Values from experiment

Q: What unit cell has been measured for Ge (allo-Ge, oP128, metastable)?
A: b = 7.787 Å, c = 16.304 Å.

Q: What unit cell has been measured for Ag1.55Cu0.45S (jalpaite (III), tetragonal, 298 K)?
A: a = 8.673 Å, c = 11.756 Å.

Task: give the experimental result for CuSbS2 (wolfsbergite).
Answer: unit cell a = 6.008 Å, b = 3.784 Å, c = 14.456 Å

Q: What unit cell has been measured for Pb3Ge(OH)4(SO4)2(H2O)4 (P63/mmc, fleischerite)?
A: a = 8.89 Å, c = 10.86 Å.

Q: What unit cell has been measured for Cd (P63/mmc, hcp)?
A: a = 2.979 Å, c = 5.619 Å.

Q: What unit cell has been measured for SrIrO3 (polycrystal, orthorhombic perovskite, quenched from high pressure synthesis)?
A: a = 5.6 Å, b = 5.58 Å, c = 7.89 Å.

Q: What unit cell has been measured for Ag3As (ε-phase (CuZn3) type)?
A: a = 2.896 Å, c = 4.709 Å.

Task: give the experimental result for Gd0.70B6 (metal-deficient limit of homogeneity range).
Answer: unit cell a = 4.111 Å